Measured properties

Fe0.606Mn0.139Al0.255 (Fm-3m, DO3, ordered alloy) was studied experimentally, and its Curie temperature equals 325 K.